{"formula": "Mo (drawn metal fibre)", "source": "experimental", "Young's modulus [GPa]": 364}
{"formula": "C (diamond)", "source": "experimental", "Young's modulus [GPa]": 1140}